Experimental results

formula	density (measured) [kg/m³]
P (yellow)	1800
Mg (P63/mmc, hcp, 298 K)	1736
H2O (ice, 223.15 K)	923.5
SiO2 (β-quartz (high temperature), high-temperature phase)	2530
K2SO4 (Pnma, arcanite (β))	2668
Pr (298 K)	6779
Tl (200 K)	11950
Al2O3 (fiber FP)	3950
FeS2 (pyrite, 298 K)	4970
KIO4 (288 K)	3618
SbI3 (290 K)	4917
Cr2O3 (hexagonal)	5210
Ca4Al2O7(H2O)19 (α1 polytype)	1803
Al (approximate, building-grade material)	2700
NaHSO4 (286 K)	2435
ThSi2	7790
C (film, diamond, nanocrystalline)	3510
MgO (600 K)	3523
Ce (γ, fcc, 298 K)	6773
TiO2 (P42/mnm, rutile)	4240
Ag (150 K)	10580
Al (Fm-3m, fcc)	2699
Be (approximate handbook value)	1840
Al2SiO5 (Pnma, sillimanite)	3240